Reported measurements

compound, source, activation energy of diffusion [kJ/mol]
"Ti (beta, second of two exponential terms, for Co, 1183 to 1923 K)", experimental, 220
"Ni (polycrystal, for Ce, 973 to 1370 K)", experimental, 254.6
"Zr0.85Ca0.15O1.85 (ZrO2 stabilised with 15 mol% CaO, for O)", experimental, 113
"Cu (dilute, for Cu)", experimental, 197
"V0.995Zr0.005 (polycrystal, for V, 1428 to 2078 K)", experimental, 312.6
"Cu (regression of all experimental data, for H)", experimental, 42
"Fe0.9848Mn0.0152 (polycrystal, for Nb, 1354 to 1474 K)", experimental, 264
"Fe (γ, for Ni)", experimental, 282.5
"CrMnFeCoNi (fcc, tracer diffusion, for Co)", experimental, 270
"Ni0.53Sb0.47 (γ, for Sb, along c, 1150 to 1373 K)", experimental, 284
"Fe (γ (austenite), for C)", experimental, 140
"U (γ, for Cr, 1050 to 1350 K)", experimental, 103
"Fe (γ, approximate value, for C)", experimental, 140
"UO2 (representative literature value, for U)", experimental, 413
"Si (for H, 1363 to 1473 K)", experimental, 46.1
"NiO (oxygen pressure 0.21 atm, for Fe, 1334 to 1514 K)", experimental, 108.4
"Cu (first term of two-exponential fit, for Cu, 573 to 1334 K)", experimental, 197.8
"Fe (Fm-3m, γ (fcc), for P, 1553 to 1623 K)", experimental, 293
"Cu (interdiffusion, dilute limit, for Si, 998 to 1173 K)", experimental, 187
"Mo0.1U0.9 (polycrystal, for U, 1073 to 1313 K)", experimental, 138.2
"Ag (for Fe, 1073 to 1205 K)", experimental, 205.2
"Fe (from 700 C to Curie temperature, for Ag)", experimental, 297.2
"Fe (α, chemical diffusion, about 0 at% Si, for Si, 1073 to 1673 K)", experimental, 249.3
"Nb (Im-3m, bcc, for O)", experimental, 113
"Mn0.02Zr0.98 (polycrystal, for Zr, 1173 to 1473 K)", experimental, 125.3
"Hf (α (hexagonal), for Hf, along c, 1470 to 1883 K)", experimental, 370.1
"Al (for Al, 729 to 916 K)", experimental, 142
"Pu (polycrystal, ε, for Pu, 773 to 895 K)", experimental, 77.5
"Ag0.883In0.117 (for In, 846 to 1161 K)", experimental, 160.73
"Cu0.785Ni0.215 (polycrystal, for Cu, 1133 to 1343 K)", experimental, 231.5
"Fe (α, dilute, below 1800 K, for C)", experimental, 84
"TiH1.98 (δ, for H, 260 to 600 K)", experimental, 49